Task: give the experimental result for Ni5Fe4S8 (Fm-3m, pentlandite).
Answer: unit cell a = 10.044 Å

Task: give the experimental result for CsGd(SO4)2 (monoclinic, B2 setting, unique axis c).
Answer: unit cell a = 9.408 Å, b = 7.746 Å, c = 5.366 Å

Task: give the experimental result for K3W2Cl9.
Answer: unit cell a = 7.16 Å, c = 16.16 Å

Q: What unit cell has been measured for Hg0.8Bi0.2Ba2Ca2Cu3O8 (1223, nominal composition)?
A: a = 3.85 Å, c = 15.813 Å.

Task: give the experimental result for TiAu2.
Answer: unit cell a = 3.419 Å

Task: give the experimental result for CaB6 (cubic).
Answer: unit cell a = 4.15 Å

Task: give the experimental result for LaO0.7F1.6 (P4/nmm, tetragonal PbFCl type).
Answer: unit cell a = 4.106 Å, c = 5.852 Å

Task: give the experimental result for MgSiO3 (perovskite).
Answer: unit cell c = 6.908 Å

Task: give the experimental result for ZrBr2 (trigonal).
Answer: unit cell a = 3.52 Å, c = 20.56 Å

Task: give the experimental result for Y2O3 (powder, cubic, Eu3+-doped, bulk sample).
Answer: unit cell a = 10.606 Å

Task: give the experimental result for Mo5Ru3 (P42/mnm, sigma, composition approximate, around 60 at.% Mo).
Answer: unit cell a = 9.54 Å, c = 4.95 Å

Task: give the experimental result for Te (selenium type).
Answer: unit cell a = 4.5 Å, c = 5.91 Å

Q: What unit cell has been measured for RbCl (Fm-3m, NaCl structure)?
A: a = 6.571 Å.

Task: give the experimental result for C2.05FH0.18 (first-stage, hexagonal).
Answer: unit cell a = 2.464 Å

Q: What unit cell has been measured for CaSnO3 (perovskite, cubic perovskite cell)?
A: a = 3.93 Å.

Q: What unit cell has been measured for Au3Sb4Y3 (I-43d)?
A: a = 9.818 Å.

Task: give the experimental result for UHg3 (hexagonal).
Answer: unit cell a = 3.327 Å, c = 4.888 Å

Q: What unit cell has been measured for Mo2GaC (P63/mmc)?
A: a = 3.01 Å, c = 13.18 Å.

Task: give the experimental result for CaCu (β).
Answer: unit cell a = 19.47 Å, b = 4.271 Å, c = 5.88 Å

Task: give the experimental result for KTaO3 (perovskite, cubic or pseudocubic cell).
Answer: unit cell a = 3.989 Å

Q: What unit cell has been measured for Ge38.86Sb7.14I7.14 (type I clathrate)?
A: a = 10.85 Å.

Q: What unit cell has been measured for Na3Sb (P63/mmc, α, hexagonal)?
A: a = 5.36 Å, c = 9.5 Å.

Q: What unit cell has been measured for NiSO4 (orthorhombic (I), 988 K)?
A: a = 5.185 Å, b = 7.881 Å, c = 6.451 Å.

Task: give the experimental result for F (monoclinic).
Answer: unit cell a = 5.5 Å